Laboratory data

| composition | electron mobility [cm²/(V s)], experimental |
|---|---|
| GaAs (film, 1.3e+15 carriers per cm³, n-type, Sn-doped epitaxial layer, 298 K) | 7200 |
| In2O3 (film, Ti-doped, spray pyrolysis film) | 120 |
| Ga2O3 (film, 1.3e+20 carriers per cm³, β, Si-doped, homoepitaxial PLD film on (010) substrate, Hall) | 31.2 |
| TiC0.939 (Hall, 298 K) | 9.2 |
| Ge0.07Ga0.93N (film, 5.5e+19 carriers per cm³, n-type, polycrystalline, RF sputtered at 150 W, nominal target composition) | 4 |
| Ge (intrinsic, 298 K) | 3800 |
| Bi2Se3 (tetradymite, 298 K) | 600 |
| CdTe (intrinsic, low impurity concentration, 300 K) | 1050 |
| Au (metal, from conductivity times Hall coefficient, Hall) | 31 |
| CdGeAs2 (I-42d, chalcopyrite, 300 K) | 2500 |
| In0.45Ga0.55Sb (film, 2e+15 carriers per cm³, n-type LPE layer, temperature not stated in table) | 12200 |
| Fe2O3 (α (hematite), 1200 K) | 0.1 |
| ZnO (P63mc, film, wurtzite, B and F co-doped at 5 at.%, spray-deposited, highest value of doping series, Hall) | 13.22 |
| CdIn2Se4 | 22 |
| Si (amorphous, film, donor hopping, glow-discharge film, P-doped and B-compensated, donors 8.5e17 cm-3, drift, 298 K) | 9e-05 |
| CdIn2S4 (4.6e+16 carriers per cm³, grown from melt with S excess, Hall, 120 K) | 56 |
| C (Fd-3m, diamond, approximate, 300 K) | 2000 |
| Ga0.47In0.53As (film, 3.5e+14 carriers per cm³, liquid-phase epitaxy, 77 K) | 77000 |
| CdS (P63mc, wurtzite, 77 K) | 5000 |
| In2O3 (film, 7.8e+19 carriers per cm³, undoped, spray pyrolysis, Ar annealed at 400 C) | 30 |
| GaN (film, unintentionally doped n-type, MBE-grown with Bi surfactant, Bi source 550 C, Hall) | 3 |
| AgBr (drift, 298 K) | 75 |
| GaAs (film, 2e+15 carriers per cm³, undoped n-type vapour-grown epitaxial layer, Hall, 300 K) | 4600 |
| SiC (P63mc, 3.7e+17 carriers per cm³, 6H, n-type, sublimation grown, Hall, 293 K) | 200 |
| InN (F-43m, zincblende, 300 K) | 220 |
| GaN (peak value versus temperature, free-standing HVPE layer, unirradiated, Hall) | 7400 |
| GaAs (film, MBE-grown epitaxial layer, Hall, 298 K) | 8100 |
| Ga0.5In0.5P (2e+15 carriers per cm³, undoped, n-type, 300 K) | 3000 |
| PtSb2 (2.4e+16 carriers per cm³, n-type, low impurity content, Hall, 77 K) | 3140 |
| Li (Hall, 298 K) | 19.1 |
| PbS (fcc, 300 K) | 550 |
| Si (typical bulk value) | 1350 |